Measured properties

- Mn (γ): density (experimental) 7.21 g/cm³
- FeS2 (Pa-3, pyrite): density (experimental) 5 g/cm³
- LaFe0.95Zn0.05O3 (Pnma, powder, orthorhombic perovskite, Pbnm): density (experimental) 6.658 g/cm³
- V2C (hexagonal close-packed L'3): density (experimental) 5.665 g/cm³